Measured properties

## AuSb2 (incongruent (peritectic))
Measured results
melting point: 458 °C